The valence and conduction bands of EuTe are separated by approximately 2.0 eV.

For KEuSiS4, $E_g$ = 1.72 eV.